Values from experiment

Experiment gives Ga (standard atomisation enthalpy at 298 K, 298 K) a cohesive energy of 277 kJ/mol.